By experiment, one obtains for LiCrGeO4 (spinel type) a unit cell of a = 8.2 Å.
By experiment, one obtains for Be (Im-3m, β, bcc, 1523 K) a unit cell of a = 2.55 Å.